Ti2O3 (R-3c, α-Al2O3 type, adiabatic, Hill average of single-crystal constants, 300 K) by measurement -> bulk modulus 207 GPa